Reported measurements

Task: give the experimental result for La(NO3)3(H2O)6 (triclinic).
Answer: unit cell a = 8.924 Å, b = 10.689 Å, c = 6.647 Å

Q: What unit cell has been measured for NaIn (cubic)?
A: a = 7.315 Å.

Task: give the experimental result for NH4HSO4 (monoclinic, centrosymmetric P2_1/c, 298 K).
Answer: unit cell a = 14.51 Å, b = 4.54 Å, c = 14.9 Å

Task: give the experimental result for InSb (300 K).
Answer: unit cell a = 6.478 Å

Task: give the experimental result for Ti3Ru2.9Ir2.1B2 (P4/mbm, 298 K).
Answer: unit cell a = 9.236 Å, c = 2.972 Å

Q: What unit cell has been measured for Mg2SiO4 (forsterite, Pmcn setting)?
A: a = 5.99 Å, b = 4.77 Å, c = 10.26 Å.

Task: give the experimental result for ZnCsPO4 (high-temperature form, NH4LiSO4-type framework).
Answer: unit cell a = 9.191 Å, b = 5.493 Å, c = 9.406 Å

Task: give the experimental result for Cr0.468S0.532 (P63/mmc, NiAs type).
Answer: unit cell a = 3.464 Å, c = 5.763 Å

Q: What unit cell has been measured for U(PO4)(OH)(H2O)2.7 (vyacheslavite)?
A: a = 6.96 Å, b = 9.1 Å, c = 12.38 Å.

Task: give the experimental result for Pb1.17Bi1.83S3.74Cl0.17Se0.09 (chlorine-bearing galenobismutite, orthorhombic).
Answer: unit cell a = 11.832 Å, b = 14.64 Å, c = 4.082 Å

Task: give the experimental result for CsPdRhF6 (Fd-3m, RbNiCrF6 type).
Answer: unit cell a = 10.65 Å

Task: give the experimental result for NaIn (Fd-3m, NaTl type (B32)).
Answer: unit cell a = 7.312 Å

Q: What unit cell has been measured for BaSm0.5Nb0.5O3 (perovskite, cubic or pseudocubic cell)?
A: a = 4.248 Å.

Q: What unit cell has been measured for Tl2PbSiS4?
A: a = 8.814 Å, b = 9.015 Å, c = 10.438 Å.

Task: give the experimental result for ZrSe3 (monoclinic, ZrSe3 type).
Answer: unit cell a = 5.41 Å, b = 3.77 Å, c = 9.45 Å

Task: give the experimental result for PrNiO3 (powder, orthorhombic perovskite, 293 K).
Answer: unit cell a = 5.415 Å, b = 5.376 Å, c = 7.62 Å